Laboratory data

- TbSI (hexagonal): density (measured) 5.1 g/cm³
- Al6Si2O13 (mullite): density (measured) 3.2 g/cm³
- Li10GeP2S12 (approximate value): density (measured) 2.1 g/cm³
- Sm (hexagonal): density (measured) 7.5 g/cm³
- Ca3As2: density (measured) 3 g/cm³
- Co70Si15B10Fe5 (amorphous, as-quenched metallic glass, 298 K): density (measured) 7.8 g/cm³
- Si (Fd-3m, diamond, 99.95% purity): density (measured) 2.3 g/cm³
- Mn3P: density (measured) 6.8 g/cm³
- Pb2As2S5 (dufrénoysite, calculated from X-ray cell): density (measured) 5.6 g/cm³
- HfB2: density (measured) 11 g/cm³
- CdLa2Se4 (I-43d, Th3P4 type, calculated from lattice parameter): density (measured) 6.6 g/cm³
- SiC (R3m, 51R, 300 K): density (measured) 3.2 g/cm³
- CaF2 (Fm-3m, fluorite, calculated from X-ray cell): density (measured) 3.2 g/cm³
- BaUS3 (Pnma, powder, GdFeO3 type, X-ray density): density (measured) 5.6 g/cm³
- CaLi0.5Os0.5O3 (perovskite, X-ray density): density (measured) 5.2 g/cm³
- ZrO2 (tetragonal): density (measured) 5.9 g/cm³
- Ta (heat-exchanger construction material): density (measured) 17 g/cm³
- ThC: density (measured) 11 g/cm³
- Ag0.82La3SnS7 (hexagonal, 298 K): density (measured) 5 g/cm³
- CoSi2 (Fm-3m, cubic): density (measured) 5 g/cm³
- (NH4)2H3IO6 (298 K): density (measured) 2.9 g/cm³
- Sm2(SO4)3(H2O)8 (directly measured density): density (measured) 2.9 g/cm³
- Cu2CdSnSe4 (tetragonal, calculated from lattice parameters): density (measured) 5.8 g/cm³
- MgAl2O4 (cubic, theoretical (full) density): density (measured) 3.6 g/cm³